Laboratory data

composition, source, density [g/cm³]
Cu3SbS4 (famatinite), experimental, 4.5
SiO2 (298 K), experimental, 2.6
"Dy3Fe0.5SnS7 (hexagonal, calculated from X-ray cell)", experimental, 5.8
"BN (theoretical full density, non-cubic form)", experimental, 2.3
LiF (Cr-doped), experimental, 2.6
"Cu3AsS4 (orthorhombic, experimental)", experimental, 4.4
CePO4 (hexagonal), experimental, 4.2
"Fe2O3 (R-3c, rhombohedral, 300 K)", experimental, 5.3
Pu2C3 (theoretical density), experimental, 13
"As (γ, yellow, 298 K)", experimental, 2
"Te (hexagonal, 298 K)", experimental, 6.2
"Ba8Sb6S17 (P2/c, directly measured density)", experimental, 4.5
"Cu0.706Zn0.294 (Fm-3m, α (fcc))", experimental, 8.5
Ca1.5Si3O6(OH)3(H2O)1.5 (okenite), experimental, 2.3
"Hg (solid, solid, below melting point)", experimental, 14
KCl (800 K), experimental, 1.9
"Fe2(SO4)3 (specific gravity 60/60 F, 289 K)", experimental, 3.1
"Bi2Te3 (R-3m, rhombohedral)", experimental, 7.7
"Cu5FeS4 (bornite, average for mineral)", experimental, 5.1
"Mg(OH)2 (brucite, specific gravity of mineral)", experimental, 2.4
"C (amorphous, film, ion-beam deposited, about 90% sp3, under 9 at.% H)", experimental, 3
"W (Im-3m, α, 77 K)", experimental, 19
"BaMoO4 (tetragonal, 298 K)", experimental, 5
"KMg3(AlSi3O10)(OH)2 (C2/m, phlogopite)", experimental, 2.8